{"formula": "Ce2O3 (A-type hexagonal, 298 K)", "source": "measured", "formation enthalpy [kJ/mol]": -1790}
{"formula": "CuCl (298 K)", "source": "measured", "formation enthalpy [kJ/mol]": -136.4}
{"formula": "SiO2 (tridymite, marked uncertain, 298 K)", "source": "measured", "formation enthalpy [kJ/mol]": -909.1}
{"formula": "KMnO4 (298 K)", "source": "measured", "formation enthalpy [kJ/mol]": -813.4}
{"formula": "BiPO4 (monoclinic)", "source": "measured", "formation enthalpy [kJ/mol]": -1173}
{"formula": "SmCl3(H2O)6 (P2/c, 298 K)", "source": "measured", "formation enthalpy [kJ/mol]": -2870}
{"formula": "BeAl6O10 (298 K)", "source": "measured", "formation enthalpy [kJ/mol]": -5619.1}
{"formula": "AgCl (Fm-3m, NaCl type)", "source": "measured", "formation enthalpy [kJ/mol]": -126}
{"formula": "UPb (298 K)", "source": "measured", "formation enthalpy [kJ/mol]": -37.6}
{"formula": "NbB2 (P6/mmm, hexagonal)", "source": "measured", "formation enthalpy [kJ/mol]": -246.9}
{"formula": "Ba3N2 (298 K)", "source": "measured", "formation enthalpy [kJ/mol]": -364}
{"formula": "CaSO4 (anhydrite III, 298 K)", "source": "measured", "formation enthalpy [kJ/mol]": -1420}
{"formula": "PbTe", "source": "measured", "formation enthalpy [kJ/mol]": -69.5}
{"formula": "BaO (298 K)", "source": "measured", "formation enthalpy [kJ/mol]": -558}
{"formula": "V2O3 (298 K)", "source": "measured", "formation enthalpy [kJ/mol]": -1238}
{"formula": "Sr3U11O36 (298.15 K)", "source": "measured", "formation enthalpy [kJ/mol]": -15904}
{"formula": "N2O5 (solid, crystalline solid, ionic NO2+ NO3-)", "source": "measured", "formation enthalpy [kJ/mol]": -43.1}
{"formula": "ScAs (298 K)", "source": "measured", "formation enthalpy [kJ/mol]": -268}
{"formula": "Ca4Al2Cl2(OH)12(H2O)4 (AFm, 298 K)", "source": "measured", "formation enthalpy [kJ/mol]": -7604}
{"formula": "ZrO2 (298 K)", "source": "measured", "formation enthalpy [kJ/mol]": -1095}
{"formula": "NaCl (halite, 298.15 K)", "source": "measured", "formation enthalpy [kJ/mol]": -411}
{"formula": "Fe2SiO4 (Fd-3m, γ, spinel, evaluated from phase equilibrium and calorimetric data, 298 K)", "source": "measured", "formation enthalpy [kJ/mol]": -1471.5}
{"formula": "AlAs", "source": "measured", "formation enthalpy [kJ/mol]": -120}
{"formula": "CuBr2 (298 K)", "source": "measured", "formation enthalpy [kJ/mol]": -138.5}
{"formula": "DyCl3 (monoclinic, 298 K)", "source": "measured", "formation enthalpy [kJ/mol]": -995.8}
{"formula": "CuSO4(H2O)3 (298.15 K)", "source": "measured", "formation enthalpy [kJ/mol]": -1684}
{"formula": "KClO4 (298 K)", "source": "measured", "formation enthalpy [kJ/mol]": -435.5}
{"formula": "HgSe (α, average of high-temperature measurements, 298 K)", "source": "measured", "formation enthalpy [kJ/mol]": -58}
{"formula": "PbSO4 (298 K)", "source": "measured", "formation enthalpy [kJ/mol]": -920}
{"formula": "UO3 (298 K)", "source": "measured", "formation enthalpy [kJ/mol]": -1226.7}
{"formula": "ZrI2 (298 K)", "source": "measured", "formation enthalpy [kJ/mol]": -259}
{"formula": "Cu3(OH)2(CO3)2 (azurite, 298.15 K)", "source": "measured", "formation enthalpy [kJ/mol]": -1675.1}